Laboratory data

When Rb2AmF6 (middle principal value) is measured, the refractive index is 1.499. Researchers measured Si (Fd-3m, diamond, infrared, approximate) and found that its refractive index is 3.4. When Ca2MgSi2O7 (at 589 nm, greatest principal value) is measured, the refractive index is 1.6431. When Ca2Fe5Si8O22(OH)2 (at 589 nm, ferroactinolite, single value) is measured, the refractive index is 1.68. Researchers measured CaZrSi6O15(H2O)2.5 (at 589 nm, armstrongite, least principal value) and found that its refractive index is 1.563. Researchers measured Mn9Al2Si8O24(OH)8 (P-1, at 589 nm, akatoreite, least principal value) and found that its refractive index is 1.698. Researchers measured MnSiO3 (at 589 nm, rhodonite, least principal value) and found that its refractive index is 1.724. When K2TaF7 (at 589 nm, middle principal value) is measured, the refractive index is 1.417. Researchers measured Yb2Si2O7 (at 589 nm, greatest principal value) and found that its refractive index is 1.77. Researchers measured PbMoO4 (at 671 nm, wulfenite, tetragonal) and found that its refractive index is 2.402. Researchers measured Gd2(MoO4)3 (at 632.8 nm, middle principal value) and found that its refractive index is 1.839. When KIO4 (least principal value) is measured, the refractive index is 1.621. Researchers measured PbCrO4 (P21/c, at 671 nm, crocoite, least principal value) and found that its refractive index is 2.31. Researchers measured Se (at 10600 nm, along c, 298 K) and found that its refractive index is 3.41. Researchers measured SiO2 (at 670.8 nm, quartz, along c) and found that its refractive index is 1.5505. Researchers measured Zn2AsO4(OH)(H2O) (at 589 nm, legrandite, greatest principal value) and found that its refractive index is 1.735. When Na2SO4 (at 589 nm, thenardite) is measured, the refractive index is 1.5. Researchers measured SrCO3 (Pnma, at 589 nm, strontianite, greatest principal value) and found that its refractive index is 1.666. Researchers measured Ba(PO3)2 (amorphous, at 589.3 nm, melt-quenched glass, nominal batch composition) and found that its refractive index is 1.585. Researchers measured GaN (P63mc, wurtzite, long-wavelength value, extrapolated to 0 eV, in the basal plane, 300 K) and found that its refractive index is 2.29. When KPu(SO4)2(H2O)1 (at 589 nm, middle principal value) is measured, the refractive index is 1.603. When Na5Al3F14 (film, at 500 nm) is measured, the refractive index is 1.35. When Si3N4 (amorphous, film, sputtered film, visible range) is measured, the refractive index is 1.95. When KB5O8(H2O)4 (at 589 nm, santite, greatest principal value) is measured, the refractive index is 1.48. Researchers measured Pb5Ge3O11 (at 633 nm, in the basal plane) and found that its refractive index is 2.116. When Al2O3 (R-3c, at 589 nm, corundum, natural gem, in the basal plane) is measured, the refractive index is 1.77. When CdTe (at 1064 nm) is measured, the refractive index is 2.818. Researchers measured Nb2O5 (film, at 550 nm, dual ion beam sputtered, after annealing) and found that its refractive index is 2.2. When FeCl2(H2O)2 (at 589 nm, greatest principal value) is measured, the refractive index is 1.703. When TiO2 (I41/amd, anatase, visible) is measured, the refractive index is 2.55. When NaCaB5O6(OH)6(H2O)5 (at 589 nm, ulexite, least principal value) is measured, the refractive index is 1.49. Researchers measured Zn(N(CN)2)2 (at 589 nm, middle principal value) and found that its refractive index is 1.698.